Reported measurements

- Cs (at 680 nm): refractive index (experimental) 0.35
- Zn (at 550 nm): refractive index (experimental) 1.2
- PbF2 (at 1000 nm, cubic): refractive index (experimental) 1.7
- Al2Si4O10(OH)2 (at 589 nm, pyrophyllite, least principal value): refractive index (experimental) 1.6
- LiF (at 83.21 nm): refractive index (experimental) 1.1
- KAlSi3O8 (C2/m, at 589 nm, orthoclase, average over directions): refractive index (experimental) 1.5
- Pt(NH3)2(NO2)2Cl2 (isomer with NH3 trans to Cl, least principal value): refractive index (experimental) 1.7
- RbFe3(SO4)2(OH)6 (at 589 nm, middle principal value): refractive index (experimental) 1.8
- Ag (at 650 nm, 298 K): refractive index (experimental) 0.07
- UO2MoO4(H2O)4 (at 589 nm, umohoite, greatest principal value): refractive index (experimental) 1.9
- ZnO (at 589 nm, along c): refractive index (experimental) 2
- K2ZrSi2O7 (at 589 nm, middle principal value): refractive index (experimental) 1.7
- Ge (at 826.6 nm): refractive index (experimental) 4.7
- K2Mg(CO3)2(H2O)4 (at 589 nm, least principal value): refractive index (experimental) 1.5
- ZnTe (at 589 nm, 298 K): refractive index (experimental) 3.1
- NH4ClO4 (at 589 nm, orthorhombic, greatest principal value): refractive index (experimental) 1.5
- Al2O3 (at 633 nm): refractive index (experimental) 1.8
- SiO2 (quartz, along c): refractive index (experimental) 1.5
- SrTe (at 589 nm): refractive index (experimental) 2.4
- CaHAsO4(H2O)2 (at 589 nm, pharmacolite, synthetic, least principal value): refractive index (experimental) 1.6
- GaAs (at 3390 nm, cubic, point group -43m): refractive index (experimental) 3.3
- CaCO3 (R-3c, at 1600 nm, calcite, relative to air, along c, 293 K): refractive index (experimental) 1.5
- Ni (at 990 nm): refractive index (experimental) 2.8
- ZnS (film, usable 400-14000 nm): refractive index (experimental) 2.4
- Mg3Si4O10(OH)2 (at 589 nm, talc, mean of principal indices): refractive index (experimental) 1.6
- InN (wurtzite, long-wavelength limit): refractive index (experimental) 2.9
- Ca2Mn3Si3O12(OH) (at 589 nm, orientite, middle principal value): refractive index (experimental) 1.8
- Fe (at 10000 nm, 298 K): refractive index (experimental) 5.8
- ZnSe (F-43m, zincblende): refractive index (experimental) 2.5
- FeTa2O6 (P42/mnm, at 671 nm, tapiolite, in the basal plane): refractive index (experimental) 2.3
- ZnS (film, infrared region): refractive index (experimental) 2.3
- YAlO3 (Ce-doped): refractive index (experimental) 1.9